Measurements on CeCoGa (CeCoAl type) yield a monoclinic angle β of 104.61 °.
By experiment, one obtains for Ca4NdO(BO3)3 a monoclinic angle β of 101.38 °.